Values from experiment

## Ta (polycrystal)
Measured results
shear modulus: 72.8 GPa

## Mg1.8Fe0.2SiO4 (Pnma, olivine, anhydrous)
Measured results
shear modulus: 82 GPa

## NiCoCrMn (polycrystal)
Measured results
shear modulus: 78 GPa

## Mg2SiO4 (Pnma, forsterite, Voigt-Reuss-Hill average, 298 K)
Measured results
shear modulus: 80.5 GPa

## ZnO (polycrystal, hexagonal, 293 K)
Measured results
shear modulus: 45 GPa

## U (averaged experimental value referred to 0 K, 0 K)
Measured results
shear modulus: 82.77 GPa

## ZnO (zincite, 298 K)
Measured results
shear modulus: 46.8 GPa

## Mg2SiO4 (γ-spinel)
Measured results
shear modulus: 119 GPa

## Al (polycrystal, typical value)
Measured results
shear modulus: 25 GPa

## Cd (single-crystal modulus for specimen axis along the given direction, along 30 deg from c)
Measured results
shear modulus: 18.04 GPa

## Ba3B6O12
Measured results
shear modulus: 11 GPa

## U
Measured results
shear modulus: 75.8 GPa

## Ni80P20 (amorphous, 293 K)
Measured results
shear modulus: 36.7 GPa

## Se (amorphous, glass, listed for glass transition range)
Measured results
shear modulus: 3.74 GPa

## SiC (ceramic, hot-pressed)
Measured results
shear modulus: 185 GPa

## CaF2 (Fm-3m, fluorite, Hill average from single-crystal constants, 293 K)
Measured results
shear modulus: 42.64 GPa

## NaF (Fm-3m, polycrystal, NaCl structure, Voigt-Reuss-Hill average of single-crystal constants, 298 K)
Measured results
shear modulus: 31.16 GPa

## MgO (ceramic, extrapolated to zero porosity)
Measured results
shear modulus: 134 GPa

## BeO (bromellite, 298 K)
Measured results
shear modulus: 162 GPa

## Cu (polycrystal)
Measured results
shear modulus: 43.12 GPa

## Nb (bcc)
Measured results
shear modulus: 39 GPa

## Mo
Measured results
shear modulus: 117.4 GPa

## C (polycrystal, graphite, isotropic graphite, extrapolated to zero porosity, 298 K)
Measured results
shear modulus: 9.7 GPa